formula & method & diffusion prefactor D0 [cm²/s] \\
\hline
Si (intrinsic, doubly negative vacancy term, for P) & experiment & 44.2 \\
CdS (interdiffusion, Se fraction up to 0.01, saturated S2 pressure, for Se, 923 to 1273 K) & experiment & 0.00016 \\
Ti (α, for N, 1623 to 1973 K) & experiment & 0.2 \\
Cu (fcc, for Ag) & experiment & 0.63 \\
ZrN0.86 (Fm-3m, polycrystal, rock-salt, for N, 2673 to 3023 K) & experiment & 790000 \\
Cd (for In, in the basal plane, 433 to 573 K) & experiment & 0.09 \\
SiO2 (amorphous, film, phosphosilicate glass source, N2, for P) & experiment & 0.186 \\
Ag0.9795Al0.0205 (polycrystal, for Ag, 973 to 1123 K) & experiment & 0.25 \\
Fe0.742Mn0.258 (for Mn, 1263 to 1513 K) & experiment & 0.12 \\
Pd0.85Cu0.15 (for T) & experiment & 0.0033 \\
Ni0.515Co0.485 (for Co, 1172 to 1465 K) & experiment & 0.12 \\
Zr0.9744Sn0.0256 (for Sn, 1273 to 1523 K) & experiment & 0.2 \\